Measured properties

Se (hexagonal, along c, 250 K) | experimental | thermal conductivity 5.1 W/(m K)
ZrSiO4 (ceramic, zircon, 5-15% porosity, 373 K) | experimental | thermal conductivity 6.3 W/(m K)
PbTe (thermoelectric grade, p- or n-type, 450 K) | experimental | thermal conductivity 2.3 W/(m K)
UO2 (ceramic, pore-free) | experimental | thermal conductivity 7.33 W/(m K)
Fe2SiO4 (296 K) | experimental | thermal conductivity 3.5 W/(m K)
ZrH1.85 (polycrystal, 473 K) | experimental | thermal conductivity 32 W/(m K)
Si (film, polycrystalline, LPCVD, 1 um thick, B-doped 1.6e19 cm-3, 300 K) | experimental | thermal conductivity 45.6 W/(m K)
Zn (573 K) | experimental | thermal conductivity 102 W/(m K)
SiO2 (amorphous, glass, 298 K) | experimental | thermal conductivity 1.37 W/(m K)
BeO (ceramic, 1273 K) | experimental | thermal conductivity 18 W/(m K)
Cu (311 K) | experimental | thermal conductivity 382 W/(m K)
Pt0.442Rh0.558 (300 K) | experimental | thermal conductivity 47.1 W/(m K)
PbMoO4 (I41/a, along a) | experimental | thermal conductivity 1.5 W/(m K)
Si (from fitted correlation, 600 K) | experimental | thermal conductivity 65.382 W/(m K)
SnSe (polycrystal, total, nanostructured arc-melted pellet, 298 K) | experimental | thermal conductivity 0.89 W/(m K)
Fe (Im-3m, α, 298 K) | experimental | thermal conductivity 72 W/(m K)